Values from experiment

Fe3(PO4)2(OH)2 (barbosalite) | experimental | unit cell a = 7.25 Å, b = 7.46 Å, c = 7.49 Å
K2NaBi(NO2)6 (J2_1 or related) | experimental | unit cell a = 10.9 Å
MgO (Fm-3m, periclase) | experimental | unit cell a = 4.21 Å
NbBr4 (orthorhombic) | experimental | unit cell a = 7.18 Å